Experimental results

## BeO (alpha, 300 K)
Experimental results
density: 3.03 g/cm³

## Hg2Ba2YCu2O7.55 (from unit cell volume and mass)
Experimental results
density: 7.804 g/cm³